{"formula": "Sm3Co13B2 (P6/mmm, 298 K)", "source": "measured", "unit cell": "a = 5.07 Å, c = 10.83 Å"}
{"formula": "AlLi (cubic)", "source": "measured", "unit cell": "a = 6.373 Å"}
{"formula": "Hg3AsSbS3 (tvalchrelidzeite, monoclinic)", "source": "measured", "unit cell": "a = 11.553 Å, b = 4.385 Å, c = 15.637 Å"}
{"formula": "OsSi2 (orthorhombic)", "source": "measured", "unit cell": "a = 10.15 Å, b = 8.117 Å, c = 8.223 Å"}